Values from experiment

Researchers measured ThS2 and found that its bulk modulus is 195 GPa.
Researchers measured Mo2C and found that its bulk modulus is 307 GPa.
Researchers measured Al2O3 (ceramic, commercial AD-995 alumina, specific gravity 3.84, not fully dense) and found that its bulk modulus is 207 GPa.
Researchers measured MgSiO3 (garnet, 300 K) and found that its bulk modulus is 161 GPa.
Researchers measured NaI and found that its bulk modulus is 14 GPa.
Researchers measured Al (Fm-3m, fcc, 298 K) and found that its bulk modulus is 76 GPa.
When SiC (ceramic, α, sintered, 1773 K) is measured, the bulk modulus is 184 GPa.
When ZnFe2O4 (Fd-3m, powder, spinel, isothermal, third-order Birch-Murnaghan fit, 298 K) is measured, the bulk modulus is 178 GPa.
When ZnAl2O4 (Fd-3m, powder, spinel, isothermal, 2nd-order Birch-Murnaghan fit, K'=4 fixed, 298 K) is measured, the bulk modulus is 207 GPa.
When UO2.23 (from single-crystal elastic constants, 298 K) is measured, the bulk modulus is 187 GPa.
Researchers measured NaCl (Fm-3m, rock-salt) and found that its bulk modulus is 27 GPa.
Researchers measured CO2 (solid, high-pressure solid, extrapolated to zero pressure, 298 K) and found that its bulk modulus is 2.9 GPa.
Researchers measured Mg0.8Fe1.2SiO4 (Fd-3m, spinel (ringwoodite), anhydrous, K' fixed at 4.8) and found that its bulk modulus is 203 GPa.
Researchers measured Se (298 K) and found that its bulk modulus is 8.3 GPa.
Researchers measured CsI (Pm-3m, CsCl type, isothermal, from single-crystal constants, 286 K) and found that its bulk modulus is 12 GPa.
Researchers measured SiO2 (α-quartz) and found that its bulk modulus is 37 GPa.